Reported measurements

Researchers measured Be (polycrystal, commercially pure grade, up to 1.5% BeO) and found that its density is 1.85 g/cm³.
When SrPd(OH)4(H2O) (measured directly) is measured, the density is 3.52 g/cm³.
When LuAlO3 (Ce-doped) is measured, the density is 8.3 g/cm³.
When MgO (Fm-3m, periclase, theoretical (X-ray) density) is measured, the density is 3.581 g/cm³.
Researchers measured Cu(UO2)2(PO4)2(H2O)12 (I4/mmm, torbernite, calculated from cell for 12 H2O) and found that its density is 3.28 g/cm³.
Researchers measured Y6Si2.5S14 (hexagonal, X-ray density, 173 K) and found that its density is 3.749 g/cm³.
Researchers measured NaClO4 (orthorhombic) and found that its density is 2.48 g/cm³.
Researchers measured Cu2HgSnS4 (tetragonal) and found that its density is 5.56 g/cm³.